Reported measurements

- CaSiO3 (wollastonite, assessed for consistency with phase equilibria, 298 K): formation enthalpy (measured) -1631.5 kJ/mol
- Ga2Se3 (selected mean of several measurements, 298.15 K): formation enthalpy (measured) -384 kJ/mol